Reported measurements

Eu3S4 (I-43d, Th3P4 type) was studied experimentally, and its unit cell equals a = 8.53 Å.
As measured, CdTiO3 (orthorhombic perovskite, pseudo-monoclinic perovskite subcell, a = b, not the orthorhombic cell, 293 K) is found to have a unit cell of a = 3.79 Å.